Q: What monoclinic angle β has been measured for Nb2O5 (R, 298 K)?
A: 91 °.

Task: give the experimental result for MnSO4(H2O)2.
Answer: monoclinic angle β 112 °

Task: give the experimental result for Li0.9Mo6O17 (monoclinic).
Answer: monoclinic angle β 91 °

Q: What monoclinic angle β has been measured for KPrP4O12 (β)?
A: 115 °.

Q: What monoclinic angle β has been measured for La0.79Ca0.21MnO3 (polycrystal, pseudocubic monoclinic subcell, slow-cooled in air, Mn valence 3.266)?
A: 90 °.

Task: give the experimental result for Fe2(CrO4)2Cr2O7(H2O)4 (α).
Answer: monoclinic angle β 90 °

Task: give the experimental result for Ca3Si2O7 (rankinite).
Answer: monoclinic angle β 120 °

Task: give the experimental result for Al13Co4 (Al13Os4 type, approximate).
Answer: monoclinic angle β 116 °